formula & method & Young's modulus [GPa] \\
\hline
WB (Cmcm, β, orthorhombic Bf CrB-type) & experiment & 608 \\
BeO (ceramic) & experiment & 353 \\
Ti0.64Nb0.36 (polycrystal, sub-size tensile sample, 300 K) & experiment & 82 \\
Al2O3 (R-3c, sapphire, 298 K) & experiment & 413 \\
BaY2O4 (orthorhombic) & experiment & 108 \\
Al (along [100]) & experiment & 65 \\
TlCl & experiment & 25 \\
Be (listed as reinforcing material) & experiment & 300 \\
Al (polycrystal, polycrystalline average) & experiment & 71 \\
Al2O3 (R-3c, ceramic, α (corundum), 99.9% pure) & experiment & 393 \\
SiO2 (amorphous, fused silica fibre) & experiment & 69 \\
Mg & experiment & 43.8 \\
Fe (bcc, maximum over crystal directions, along [111]) & experiment & 280 \\
C (Fd-3m, diamond, type IIA) & experiment & 1000 \\
Ti (P63/mmc, hcp) & experiment & 115.64 \\
SiC (α, hexagonal) & experiment & 480 \\
Pd (Fm-3m, fcc, 293 K) & experiment & 121 \\
AlN (hexagonal, 1673 K) & experiment & 276 \\
TiC (5% porosity) & experiment & 462 \\
SiO2 (polycrystal, agate) & experiment & 98 \\
MgAl2O4 (ceramic, dense-sintered, 1523 K) & experiment & 84.34 \\
Sr & experiment & 13.7 \\
ZrBe13 (1144 K) & experiment & 276 \\
Al2O3 (polycrystal, bulk, microcrystalline) & experiment & 350 \\
PbMg0.2367Nb0.4733Ti0.29O3 (short circuit, 33 mode, along poling direction) & experiment & 16.7 \\
Gd (α (hcp), 300 K) & experiment & 54.8 \\
Al & experiment & 67.3 \\
Au (298 K) & experiment & 79.6 \\
MgF2 & experiment & 115 \\
Be (drawn metal fibre) & experiment & 310 \\
SiC (ceramic, commercial armour ceramic, density 3.16 g/cm3) & experiment & 440 \\
Ti3AlC2 (polycrystal, hot pressed, contains 4.2 wt% TiC) & experiment & 357.8 \\